compound & method & linear thermal expansion coefficient [10⁻⁶/K] \\
\hline
U0.8Pu0.2N (Fm-3m, rock-salt, mean up to 1270 K) & experiment & 9.8 \\
Sb (rhombohedral, in the basal plane, 313 K) & experiment & 8.82 \\
Sc2O3 (293 K) & experiment & 6.6 \\
Al (fcc) & experiment & 23.03 \\
TeO2 (P41212, paratellurite, along c, 293 K) & experiment & 5.5 \\
Cd (along c, 4 K) & experiment & 0.09 \\
KH2AsO4 (along c, 293 K) & experiment & 48.5 \\
ZnS (polycrystal, hot-pressed, 300 K) & experiment & 6.9 \\
Zr (P63/mmc, α (hcp), bulk average, 298 K) & experiment & 5.89 \\
Fe (electrolytic iron, mean from 0 C, 273 to 873 K) & experiment & 14.7 \\
Fe (α, 1185 K) & experiment & 16.8 \\
Co (298 to 1173 K) & experiment & 16.7 \\